Reported measurements

In0.17Ga0.83As (film, heavy holes, pseudomorphic strained InGaAs, grown on GaAs, with Al0.32Ga0.68As) | measured | size of the valence band offset 157 meV
Zn0.85Cd0.15Se (film, pseudomorphic strained layers on relaxed ZnSe, with Zn0.84Mn0.16Se) | measured | size of the valence band offset 30 meV
Si0.812Ge0.18C0.008 (film, compressively strained layer on Si, with Si, Si0.812Ge0.18C0.008's edge is higher) | measured | size of the valence band offset 120 meV
In0.05Ga0.95As (heavy-hole band offset, InGaAs strained to GaAs, with GaAs) | measured | size of the valence band offset 41 meV
Zn0.76Cd0.24Se (film, pseudomorphic, strained ZnCdSe well; approximate, with ZnSe, Zn0.76Cd0.24Se's edge is higher) | measured | size of the valence band offset 60 meV
Zn0.76Cd0.24Se (strained quantum well, heavy hole, mainly strain-induced, approximate, with ZnSe, Zn0.76Cd0.24Se's edge is higher) | measured | size of the valence band offset 60 meV
Si0.75Ge0.25 (film, strained, on unstrained Si (y = 0), error 60 meV, with Si, Si0.75Ge0.25's edge is higher) | measured | size of the valence band offset 180 meV
In0.52Al0.48As (lattice-matched, with InP, In0.52Al0.48As's edge is higher) | measured | size of the valence band offset 160 meV
InSb (unstrained, derived from Sb-rich InSb/InAsSb on InSb, with InAs) | measured | size of the valence band offset 410 meV